## Al2O3 (ceramic, in air, for Al, 1943 to 2178 K)
Lab-measured results
diffusion prefactor D0: 28 cm²/s

## KCl (for Cu)
Lab-measured results
diffusion prefactor D0: 55 cm²/s

## Fe (0.14 at.% Cu, for Cu, 1073 to 1473 K)
Lab-measured results
diffusion prefactor D0: 3 cm²/s

## AlSb (for Zn)
Lab-measured results
diffusion prefactor D0: 0.3 cm²/s

## Al (polycrystal, for Tl, 733 to 863 K)
Lab-measured results
diffusion prefactor D0: 116 cm²/s

## W (bcc, for W)
Lab-measured results
diffusion prefactor D0: 1.88 cm²/s

## Li2SO4 (polycrystal, for Li, 913 to 1063 K)
Lab-measured results
diffusion prefactor D0: 0.0019 cm²/s

## Ni0.639Fe0.361 (for Ni, 1087 to 1473 K)
Lab-measured results
diffusion prefactor D0: 0.0167 cm²/s

## Fe (α, chemical diffusion, 4.5-7.1 at% Si, for Si, 1368 to 1623 K)
Lab-measured results
diffusion prefactor D0: 0.44 cm²/s

## Pb (for Pd, 470 to 590 K)
Lab-measured results
diffusion prefactor D0: 0.0034 cm²/s

## Ti (dilute, for Cr, 1173 to 1523 K)
Lab-measured results
diffusion prefactor D0: 0.005 cm²/s

## Ti (hcp, for C)
Lab-measured results
diffusion prefactor D0: 5.06 cm²/s

## Ni0.58Al0.42 (β, for In, 1273 to 1673 K)
Lab-measured results
diffusion prefactor D0: 0.000183 cm²/s

## Ca0.67Na0.33Al1.67Si2.33O8 (plagioclase, in air, for Yb, along perpendicular to [010])
Lab-measured results
diffusion prefactor D0: 3200 cm²/s

## V (Im-3m, bcc, for V)
Lab-measured results
diffusion prefactor D0: 0.28 cm²/s

## NaCl (converted from measured mobility by Einstein relation, for Ni)
Lab-measured results
diffusion prefactor D0: 0.2 cm²/s

## Ca0.64Na0.36Al1.64Si2.36O8 (plagioclase, in air, for Sr)
Lab-measured results
diffusion prefactor D0: 0.011 cm²/s

## CaF2 (Fm-3m, fluorite type, for Ca, 1073 to 1473 K)
Lab-measured results
diffusion prefactor D0: 130 cm²/s

## CaO (single crystal and polycrystal, for Ca, 1173 to 1873 K)
Lab-measured results
diffusion prefactor D0: 0.4 cm²/s

## Ti (polycrystal, β, for Ni, 1173 to 1523 K)
Lab-measured results
diffusion prefactor D0: 0.0092 cm²/s

## KCl (for Cl, 803 to 1023 K)
Lab-measured results
diffusion prefactor D0: 10 cm²/s

## GaAs (substrate doping not reported, for Sn)
Lab-measured results
diffusion prefactor D0: 0.0006 cm²/s

## Si (for Ga)
Lab-measured results
diffusion prefactor D0: 225 cm²/s

## Cu (for Ni)
Lab-measured results
diffusion prefactor D0: 2.7 cm²/s